C (diamond, 100 K) | measured | thermal conductivity 10000 W/(m K)
KI (194 K) | measured | thermal conductivity 4.6 W/(m K)
GaAs (film, polycrystalline MBE film 0.1 um thick on diamond, through-thickness, 298 K) | measured | thermal conductivity 8.1 W/(m K)
Al2O3 (1273 K) | measured | thermal conductivity 6.9 W/(m K)